Laboratory data

compound, source, standard entropy [J/(mol K)]
Hg2Cl2 (298 K), lab-measured, 195.7